Values from experiment

CoO (Fm-3m, NaCl type, defective or distorted structure) | measured | unit cell a = 4.27 Å